Some typical values of the bandgap are 0 eV for Rh3La7 and 0 eV for La5Si3.